Measured properties

## Al2Si2O5(OH)4 (kaolinite, natural, minor Fe and Cr, formed by alteration of fuchsite)
Experimental results
unit cell: b = 8.96 Å

## FeO(OH) (lepidocrocite (γ))
Experimental results
unit cell: a = 3.88 Å, b = 12.54 Å, c = 3.07 Å

## ThSi1.66 (P6/mmm, AlB2 type)
Experimental results
unit cell: a = 3.986 Å, c = 4.228 Å

## As2O3 (Fd-3m, arsenolite)
Experimental results
unit cell: a = 11.079 Å

## Ca2Al(OH)6MnO4
Experimental results
unit cell: a = 5.75 Å, c = 9.6 Å

## NiP2 (NiP2 type, monoclinic)
Experimental results
unit cell: b = 5.617 Å

## MnGe (P213, powder, B20 (FeSi type))
Experimental results
unit cell: a = 4.795 Å

## Zn2GaSe3I (cubic)
Experimental results
unit cell: a = 5.595 Å

## TmMn2 (P63/mmc, MgZn2 type (C14))
Experimental results
unit cell: a = 5.241 Å, c = 8.564 Å

## Cu2BaSnSe3S
Experimental results
unit cell: a = 6.57 Å, c = 16.368 Å

## CuH (wurtzite)
Experimental results
unit cell: a = 2.899 Å, c = 4.623 Å

## NaAlSi2O6(H2O) (analcime)
Experimental results
unit cell: a = 13.7 Å

## NbSi2 (powder, hexagonal)
Experimental results
unit cell: a = 4.79 Å, c = 6.583 Å

## Au5Ba (P6/mmm, CaZn5 type)
Experimental results
unit cell: a = 5.69 Å, c = 4.54 Å

## K2PbCu(NO2)6 (J2_1 or related cubic structure)
Experimental results
unit cell: a = 10.6 Å

## ZrTe (NiAs type)
Experimental results
unit cell: a = 3.953 Å, c = 6.647 Å

## Pb2Sb2S5 (monoclinic)
Experimental results
unit cell: c = 4.3 Å

## Sr4CuMn2O9 (modulated composite structure with two c repeats)
Experimental results
unit cell: a = 9.602 Å

## Ca2BeSi2O7 (P-421m, gugiaite, melilite structure)
Experimental results
unit cell: a = 7.43 Å, c = 5 Å

## Cs2Hg6S7 (tetragonal)
Experimental results
unit cell: a = 13.958 Å, c = 4.159 Å

## Ti2C (Fd-3m, ordered carbon vacancies, 33 at.% C)
Experimental results
unit cell: a = 8.6 Å

## SmFe10SiC0.5 (I41/amd, BaCd11 type)
Experimental results
unit cell: a = 10.029 Å, c = 6.538 Å

## GdB6 (Pm-3m, CaB6 type (D21))
Experimental results
unit cell: a = 4.13 Å

## KLuS2 (R-3m, α-NaFeO2 type)
Experimental results
unit cell: a = 3.947 Å, c = 21.79 Å

## PuBr3 (PuBr3 type)
Experimental results
unit cell: a = 12.65 Å, b = 4.1 Å, c = 9.15 Å

## Pb5Bi6Se14 (monoclinic)
Experimental results
unit cell: c = 21.564 Å

## Cu2ZnSiS4 (orthorhombic, wurtzite-derived)
Experimental results
unit cell: a = 7.436 Å

## MgFe2O4 (Fd-3m, spinel, low-temperature form)
Experimental results
unit cell: a = 8.375 Å

## Ti2GaN (hexagonal)
Experimental results
unit cell: a = 3 Å

## Ba8Si2US14 (monoclinic, 100 K)
Experimental results
unit cell: a = 23.921 Å, b = 7.082 Å, c = 8.855 Å

## Co2(OH)3Br (α, botallackite type)
Experimental results
unit cell: a = 5.612 Å, b = 6.452 Å, c = 5.944 Å

## Ca3SiO5 (M Ia (monoclinic), stabilised with 0.9% Al2O3, 0.5% Fe2O3, 0.2% MgO; orthohexagonal pseudo-cell)
Experimental results
unit cell: a = 12.241 Å, b = 7.086 Å, c = 25.066 Å